Reported measurements

As2O3 (P21/c, at 589 nm, claudetite, least principal value) | experimental | refractive index 1.871